Experimental results

formula & method & elastic constant C44 [GPa] \\
\hline
Ni (fcc) & experiment & 125 \\
Bi2Sr2CaCu2O8 (error above 10%, 298 K) & experiment & 15.8 \\
La3Ga5SiO14 (langasite, 298 K) & experiment & 53.3 \\
Fe (bcc) & experiment & 111 \\
Al2O3 (sapphire) & experiment & 147 \\
KBr (Fm-3m, B1, adiabatic, 298 K) & experiment & 5.08 \\
RbC24 (stage-2, from TA phonon dispersion slope, 295 K) & experiment & 0.44 \\
V (cubic, 300 K) & experiment & 43.15 \\
Ag (cubic, 300 K) & experiment & 46.12 \\
Cu0.91Zn0.09 (α) & experiment & 72.3 \\
ZnSe (cubic, 298 K) & experiment & 40.7 \\
Fe0.91Si0.09 (cubic, 298 K) & experiment & 124.6 \\
KBr (Fm-3m, rock-salt, 293 K) & experiment & 5.1 \\
KH2PO4 (tetragonal (-42m)) & experiment & 13.5 \\
Al (Fm-3m, fcc, 298 K) & experiment & 28.5 \\
Ca3Al2Si3O12 (grossular, garnet, 99 mol% grossular, 298 K) & experiment & 104.6 \\
Sn (white, 198 K) & experiment & 23.64 \\
Nb3Sn (24.5 at.% Sn, 35 K) & experiment & 26.9 \\
PbMoO4 (wulfenite, 298 K) & experiment & 26.4 \\
TaC (Fm-3m, B1) & experiment & 153 \\
GaSe (P-6m2, ε) & experiment & 10.5 \\
LiGaO2 & experiment & 57.1 \\
Si3N4 (298 K) & experiment & 108 \\
Zn (P63/mmc, hcp, adiabatic, 295 K) & experiment & 38.79 \\
NH4H2PO4 (tetragonal, 293 K) & experiment & 9.1 \\
Fe2SiO4 (fayalite, 500 K) & experiment & 31.2 \\
Kr (Fm-3m, fcc, first sound, 114 K) & experiment & 1.261 \\
ZnO (zincite, 293 K) & experiment & 46.1 \\
Mg0.8Fe0.2SiO3 (orthorhombic (bronzite)) & experiment & 81.8 \\
SiO2 (quartz, 293 K) & experiment & 57.1 \\
Ni (fcc) & experiment & 124.7 \\
La3Ga5.5Nb0.5O14 (langasite type) & experiment & 49.56 \\